Measured properties

Measurements on CuIn(Se0.28S0.72)2 yield an exciton binding energy of 10 meV. By experiment, one obtains for InP (direct exciton) an exciton binding energy of 4.8 meV. By experiment, one obtains for ZnSe an exciton binding energy of 19.9 meV. By experiment, one obtains for GaAs (low temperature) an exciton binding energy of 4.2 meV. By experiment, one obtains for Mg0.36Zn0.64O (film, B exciton; reported independent of Mg content up to x = 0.36, 298 K) an exciton binding energy of 51.5 meV. Measurements on CdSe (P63mc, wurtzite, direct, A exciton) yield an exciton binding energy of 15 meV. Measurements on CdTe (ground-state exciton effective Rydberg) yield an exciton binding energy of 10 meV. Measurements on GaSb (F-43m, zincblende) yield an exciton binding energy of 1.7 meV. By experiment, one obtains for ZnO (C exciton) an exciton binding energy of 60 meV. Measurements on TlI (Pm-3m, CsCl structure, direct X6+ x X6- exciton, 1s, 4.2 K) yield an exciton binding energy of 11 meV. Measurements on Si (free exciton) yield an exciton binding energy of 14.7 meV. By experiment, one obtains for GaAs an exciton binding energy of 3.8 meV.